Al (bulk metal, 273 K) | measured | resistivity 2.5 μΩ cm
C (graphite, in the basal plane) | measured | resistivity 37 μΩ cm
Al (soft (annealed), 195 K) | measured | resistivity 1.64 μΩ cm
Bi (in the basal plane, 273 K) | measured | resistivity 100 μΩ cm